## FeCuCr4S8 (F-43m, powder, spinel, tetrahedral site, ordered cations, for Cu-S)
Measured results
bond length: 2.2 Å

## Cd (P63/mmc, A3 (hcp), shorter of two near-neighbour distances, for Cd-Cd, 298 K)
Measured results
bond length: 3 Å

## HoCoSi2 (Cmcm, CeNiSi2 type, apical Si1, one bond, for Co-Si)
Measured results
bond length: 2.2 Å

## Cu3Se2 (Cu3Se2 type, tP10, Cu(1)-Cu(2), for Cu-Cu)
Measured results
bond length: 2.6 Å

## HgS (F-43m, sphalerite (B3), for Hg-S)
Measured results
bond length: 2.5 Å

## Sr2Fe0.95V0.05MoO6 (I4/m, powder, double perovskite, shortest Sr-O(2), 4 bonds, for Sr-O, 300 K)
Measured results
bond length: 2.7 Å

## Ho2Si2O7 (RE Di B, mean over 8-coordinated Ho site, fourth site, for Ho-O)
Measured results
bond length: 2.5 Å

## Mn2TaO3 (P6/mmm, powder, hexagonal, for Ta-O)
Measured results
bond length: 2.7 Å

## U (α, for U-U)
Measured results
bond length: 2.8 Å

## Zn(S3N2O2)2(AsF6)2(SO2)2 (P21/c, F(1) site, for Zn-F)
Measured results
bond length: 2.1 Å

## BaTiO3 (tetragonal perovskite, four of six bonds, for Ti-O, 298 K)
Measured results
bond length: 2 Å

## In2S3 (β, tetragonal defect spinel type, tetrahedral In, one of two distances, for In-S)
Measured results
bond length: 2.5 Å

## P (black phosphorus, orthorhombic, shorter of two bonds within a layer, for P-P)
Measured results
bond length: 2.2 Å

## Cs2LiCr(CN)6 (P4/mnc, powder, tetragonal, shorter of two distances, for Li-N)
Measured results
bond length: 2 Å

## EuLuCuTe3 (Cmcm, average over coordination polyhedron, for Cu-Te)
Measured results
bond length: 2.6 Å

## Zn2P2O7 (C2/c, α, shortest at Zn(2) site, for Zn-O)
Measured results
bond length: 1.9 Å

## Fe81.6P18.4 (amorphous, for Fe-Fe)
Measured results
bond length: 2.6 Å

## Se (α-Se8, within the molecule, for Se-Se)
Measured results
bond length: 2.3 Å

## Al14Gd5Si (P63/mmc, powder, Ni3Sn type, Al sites shared with Si, for Al-Al)
Measured results
bond length: 2.7 Å

## K2ZrF6 (average Zr-F, eight-coordinate Zr, for Zr-F)
Measured results
bond length: 2.1 Å

## CsPd2F5 (Imma, orthorhombic, square-planar Pd site, for Pd-F)
Measured results
bond length: 2 Å

## MgSiN2 (Pna21, wurtzite-related, mean of 4 bonds, for Mg-N)
Measured results
bond length: 2.1 Å

## Zn(NH2)2 (for Zn-N)
Measured results
bond length: 2 Å

## AlPO4 (C2221, powder, low-cristobalite, average, for Al-O, 298 K)
Measured results
bond length: 1.8 Å

## Mg6MnO8 (for Mn-O)
Measured results
bond length: 1.9 Å

## VO2 (P21/c, short distance within V pairs, for V-V)
Measured results
bond length: 2.6 Å

## Cs2S (Pnma, shortest, for Cs-S)
Measured results
bond length: 3.4 Å

## CoO (mean M-X distance, for Co-O)
Measured results
bond length: 2.1 Å

## YBa2Cu4O8 (Cmmm, Y-124, Ba-O3 site pair, for Ba-O)
Measured results
bond length: 2.9 Å

## MoO3 (Pnma, shortest (terminal) of six unequal bonds, for Mo-O)
Measured results
bond length: 1.7 Å

## Al2BeO4 (Pnma, olivine type, T-O(2) bond of tetrahedron, for Be-O)
Measured results
bond length: 1.7 Å

## Mg2(PO4)Cl (mean over PO4 tetrahedra, for P-O)
Measured results
bond length: 1.5 Å